By experiment, one obtains for Ca (high purity, given as conductivity, 300 K) a resistivity of 3.16 μΩ cm.

By experiment, one obtains for MoSi2 (film, typical polycrystalline film, 100-300 nm thick) a resistivity of 100 μΩ cm.

By experiment, one obtains for Pt (face centered cubic, 273 K) a resistivity of 9.85 μΩ cm.

By experiment, one obtains for Zr (minimum, above allotropic transition, 1430 K) a resistivity of 126 μΩ cm.

Measurements on Li (polycrystal, 200 K) yield a resistivity of 5.71 μΩ cm.

By experiment, one obtains for Cd (printed value is electrical conductivity, 573 K) a resistivity of 16.6 μΩ cm.

Measurements on NbC (at the melting point) yield a resistivity of 254 μΩ cm.

By experiment, one obtains for Ba (Im-3m, bcc, 295 K) a resistivity of 38.5 μΩ cm.

Measurements on Tb (ideal, residual resistivity subtracted, 295 K) yield a resistivity of 111 μΩ cm.

Measurements on Zn (300 K) yield a resistivity of 6.13 μΩ cm.

By experiment, one obtains for Ca65Al35 (amorphous) a resistivity of 400 μΩ cm.

Measurements on As (residual resistivity subtracted, 295 K) yield a resistivity of 29 μΩ cm.

Measurements on Ir (293 K) yield a resistivity of 5.07 μΩ cm.

Measurements on Al0.989Mg0.011 (polycrystal, 99 wt% Al, 400 K) yield a resistivity of 4.39 μΩ cm.

Measurements on Rh (Fm-3m, fcc, 273 K) yield a resistivity of 4.55 μΩ cm.

By experiment, one obtains for Mg3Bi2 (printed as conductivity, nominal 40.0 at% Bi, 823 K) a resistivity of 685 μΩ cm.